## Ca3Al2O6(CaCO3)(H2O)11 (powder, calcium aluminate monocarbonate hydrate, hexagonal)
Measured results
unit cell: c = 7.56 Å

## HfTaZrNbMoTiB12 (P6/mmm, powder, AlB2 type, high-entropy solid solution, 0.32 wt% oxygen)
Measured results
unit cell: a = 3.092 Å, c = 3.315 Å

## Sr0.5Ca0.5CuO2 (tetragonal)
Measured results
unit cell: a = 3.89 Å, c = 3.31 Å

## LaFeO3 (orthorhombic perovskite, Pbnm setting)
Measured results
unit cell: a = 5.552 Å, b = 5.563 Å, c = 7.843 Å

## YBa2Cu2.86O6.62 (P4/mmm)
Measured results
unit cell: a = 3.869 Å, c = 11.723 Å

## Ti2B5 (P63/mmc, D8h)
Measured results
unit cell: a = 2.99 Å, c = 14.01 Å

## Al66Ti25Cr3Fe6 (Pm-3m, polycrystal, L1_2)
Measured results
unit cell: a = 3.945 Å

## Nb5Te4 (I4/m, Ti5Te4 type)
Measured results
unit cell: a = 10.231 Å, c = 3.719 Å